Laboratory data

Rb2LiCuF6 (R-3m, 12L elpasolite, Cs2NaCrF6 type) by measurement -> unit cell a = 5.844 Å, c = 28.3 Å
LaTl (Pm-3m, B2) by measurement -> unit cell a = 3.92 Å
VSb (P63/mmc, NiAs type, 298 K) by measurement -> unit cell a = 4.27 Å, c = 5.447 Å
FeSe2 (marcasite type (ferroselite), 298 K) by measurement -> unit cell b = 5.785 Å
SiO2 (quartz) by measurement -> unit cell a = 4.91 Å, c = 5.41 Å
Li3V2(BP3O12(OH))(HPO4) (monoclinic) by measurement -> unit cell a = 9.378 Å, b = 8.231 Å, c = 17.75 Å
NaTbO2 (cubic, disordered NaCl type) by measurement -> unit cell a = 4.819 Å
FeOOH (α, goethite) by measurement -> unit cell a = 9.95 Å, b = 3.01 Å, c = 4.62 Å
Ag46.4In39.7Gd13.9 (1/1 approximant, Tsai-type) by measurement -> unit cell a = 15.21 Å
TiSe (P63/mmc, NiAs type) by measurement -> unit cell a = 3.559 Å, c = 6.22 Å
AlSbVO6 (tetragonal) by measurement -> unit cell a = 4.495 Å, c = 2.95 Å
KCrS2 (R-3m, F5_1) by measurement -> unit cell a = 3.602 Å, c = 21.15 Å
KCNS (orthorhombic) by measurement -> unit cell a = 6.673 Å, b = 7.595 Å, c = 6.653 Å
YbTe (Fm-3m, film, rock salt) by measurement -> unit cell a = 6.36 Å
Na2B4O7 (triclinic) by measurement -> unit cell b = 10.506 Å, c = 6.572 Å
ErCrO3 (orthorhombic) by measurement -> unit cell a = 5.221 Å
PrAl3(BO3)4 (monoclinic C2/c) by measurement -> unit cell a = 7.272 Å, b = 9.362 Å, c = 11.145 Å
Co1.5MnSb (L2_1/C1_b) by measurement -> unit cell a = 5.929 Å
Pr7Co6Al7 (P4/mbm) by measurement -> unit cell a = 13.784 Å, c = 4.229 Å
Ni3P (I-4, Fe3P type) by measurement -> unit cell a = 8.94 Å, c = 4.4 Å
Sr10(PO4)6F2 (P63/m, apatite) by measurement -> unit cell c = 7.276 Å
Co3Sn2S2 (rhombohedral) by measurement -> unit cell a = 5.37 Å
Mn3O4 (body-centred tetragonal) by measurement -> unit cell a = 5.75 Å, c = 9.42 Å
NH4Cl (CsCl type) by measurement -> unit cell a = 3.87 Å